Laboratory data

When Ho (along [11-20], 4.2 K) is measured, the saturation magnetisation is 3.87 T.
Researchers measured MnFe2O4 (Fd-3m, spinel, 290 K) and found that its saturation magnetisation is 0.515 T.
Researchers measured GdN (film, 4.2 K) and found that its saturation magnetisation is 2.3 T.
Researchers measured FePt (P4/mmm, L1_0, approximate) and found that its saturation magnetisation is 1.433 T.
When Ni (Fm-3m, fcc, 0 K) is measured, the saturation magnetisation is 0.642 T.
Researchers measured Ni0.548Fe0.452 (saturation induction, technical alloy) and found that its saturation magnetisation is 1.5 T.
When Fe80B15Si5 (amorphous) is measured, the saturation magnetisation is 1.5 T.
Researchers measured Sm0.6Er0.4FeO3 (orthorhombically distorted perovskite) and found that its saturation magnetisation is 0.00829 T.
Researchers measured (Ni0.8Fe0.2)0.92Ho0.08 (film, 30 nm sputtered film on glass, Ta cap) and found that its saturation magnetisation is 0.554 T.
Researchers measured Co (hexagonal, 298 K) and found that its saturation magnetisation is 1.81 T.
Researchers measured Gd2Fe14B (300 K) and found that its saturation magnetisation is 0.89 T.
When Fe (298 K) is measured, the saturation magnetisation is 2.08 T.